| compound | melting point [°C], measured |
|---|---|
| CuNa2(PO3)4 (monoclinic) | 710 |
| TiC (fcc) | 3080 |
| Al2O3 (R-3c, corundum, ruby, 0.05-1 wt% Cr2O3 doped) | 2046 |
| As2Se3 (P21/c, monoclinic) | 358 |
| BeAl2O4 (Pnma, chrysoberyl) | 1870 |
| Ta (bcc) | 3030 |
| Au0.863Ag0.137 (solidus) | 1035 |
| FeV2O4 (spinel) | 1750 |
| FeSb2 (incongruent) | 732 |
| GaAs (under about 2.2 atm vapour pressure) | 1238 |
| P4S10 (triclinic) | 288 |
| Ga (freezing point, IPTS-68 scale) | 29.772 |